## Na0.8Ca0.2Al1.2Si2.8O8 (oligoclase, specific gravity)
Lab-measured results
density: 2.64 g/cm³

## CuCl (F-43m, zincblende)
Lab-measured results
density: 4.136 g/cm³

## Ti2S3 (298 K)
Lab-measured results
density: 3.673 g/cm³

## La (α, double hcp)
Lab-measured results
density: 6.146 g/cm³

## ZnS (cubic, 293 K)
Lab-measured results
density: 4.083 g/cm³

## GaTlSiS4 (orthorhombic, directly measured density)
Lab-measured results
density: 4.24 g/cm³

## KCl (sylvite, specific gravity of mineral)
Lab-measured results
density: 1.99 g/cm³

## SiO2 (amorphous, permanently compacted above 100 kbar)
Lab-measured results
density: 2.61 g/cm³

## CdTe (cubic, 298 K)
Lab-measured results
density: 5.8544 g/cm³

## CaMn4Si5O14(OH)2(H2O) (P-1, santaclaraite, calculated from X-ray cell)
Lab-measured results
density: 3.398 g/cm³

## ZnAl6(PO4)4(OH)8(H2O)4 (faustite, calculated from X-ray cell)
Lab-measured results
density: 2.929 g/cm³

## Na3VO4 (cubic)
Lab-measured results
density: 2.722 g/cm³

## Ni(IO3)2 (298 K)
Lab-measured results
density: 5.07 g/cm³

## K2WO4(H2O)2
Lab-measured results
density: 3.113 g/cm³

## HgS (F-43m, zincblende, 300 K)
Lab-measured results
density: 7.7 g/cm³

## Mg (99.97% pure, extruded, rolled or forged, 293 K)
Lab-measured results
density: 1.74 g/cm³

## PbTiS3 (tetragonal, experimental density)
Lab-measured results
density: 5.6 g/cm³

## MnO2 (P42/mnm, rutile)
Lab-measured results
density: 5.026 g/cm³

## Li3PO4 (orthorhombic)
Lab-measured results
density: 2.41 g/cm³

## Na2Pt(CN)4(H2O)3
Lab-measured results
density: 2.65 g/cm³

## ZnO (P63mc, zincite, natural gem-quality mineral, trace Mn)
Lab-measured results
density: 5.66 g/cm³

## Na2Cr2O7(H2O)2 (298 K)
Lab-measured results
density: 2.348 g/cm³

## SrBr2 (tetragonal)
Lab-measured results
density: 4.21 g/cm³

## PdP2 (NiP2 type, calculated from the unit cell)
Lab-measured results
density: 5.631 g/cm³

## TiBr4
Lab-measured results
density: 3.3 g/cm³

## Ca2(HPO4)(SO4)(H2O)4 (ardealite, fine-grained powdery natural material)
Lab-measured results
density: 2.3 g/cm³

## NaCl (298 K)
Lab-measured results
density: 2.162 g/cm³

## CaSO4 (anhydrite, specific gravity, rounded)
Lab-measured results
density: 3 g/cm³

## HoB6
Lab-measured results
density: 5.52 g/cm³

## Na2SiO3(H2O)5 (triclinic)
Lab-measured results
density: 1.749 g/cm³

## BaI2(H2O)6 (P-3)
Lab-measured results
density: 2.61 g/cm³

## MgCl2 (hexagonal, observed)
Lab-measured results
density: 2.325 g/cm³